Reported measurements

Q: What formation enthalpy has been measured for Al2O3(SiO2)2(H2O)2 (kaolinite tabulated separately, 298 K)?
A: -965 kcal/mol.

Task: give the experimental result for PbCrO4 (298 K).
Answer: formation enthalpy -218 kcal/mol

Q: What formation enthalpy has been measured for Tm2O3?
A: -451 kcal/mol.

Q: What formation enthalpy has been measured for CsCl (Pm-3m, α, CsCl type, 298 K)?
A: -104 kcal/mol.

Task: give the experimental result for MnCl2(H2O)4 (298 K).
Answer: formation enthalpy -407 kcal/mol

Q: What formation enthalpy has been measured for P4O10 (298 K)?
A: -703 kcal/mol.

Q: What formation enthalpy has been measured for Fe3Al2Si3O12 (almandine)?
A: -1270 kcal/mol.

Task: give the experimental result for Er(BrO3)3(H2O)9 (298 K).
Answer: formation enthalpy -845 kcal/mol